Laboratory data

Fe (dilute Mn impurity in host, for Mn) by measurement -> hyperfine field 228 kOe
ErRh1.1Sn3.6 (ferromagnetic state, well below Curie temperature, for Er) by measurement -> hyperfine field 7030 kOe
EuZn5 (extrapolated to 0 K, for Eu, 0 K) by measurement -> hyperfine field 292 kOe
Fe3O4 (powder, A site, ferrimagnetic phase in used catalyst, for Fe, 77 K) by measurement -> hyperfine field 493 kOe
Eu0.6Gd0.4FeO3 (for Fe, 298 K) by measurement -> hyperfine field 502.7 kOe
KNiF3 (for Ni, 4.2 K) by measurement -> hyperfine field 60 kOe
Fe5C2 (χ (Hägg carbide), site Fe_III, for Fe, 298 K) by measurement -> hyperfine field 110 kOe
Fe1.4Mn1.6Si ((A,C) site, for Mn) by measurement -> hyperfine field 21 kOe
Fe3O4 (Fe2+ B site, natural sample, for Fe, 77 K) by measurement -> hyperfine field 499 kOe
CrFe2Se4 (lower-field site of two Fe sites, magnetically ordered, for Fe) by measurement -> hyperfine field 141 kOe
RbFeF4 (for Fe, 80 K) by measurement -> hyperfine field 457 kOe
FeCl2(H2O)4 (for Fe, 0.4 K) by measurement -> hyperfine field 260 kOe